- Al2O3 (film, anodized or evaporated film): breakdown field (measured) 4000 kV/cm
- Bi0.5975Sr0.105Ba0.2975Fe0.7025Ti0.2975O3 (ceramic, 99% dense, submicron grains, viscous polymer process): breakdown field (measured) 330 kV/cm
- Bi0.475Na0.475Sr0.05Ti0.95Zr0.05O3 (ceramic): breakdown field (measured) 230 kV/cm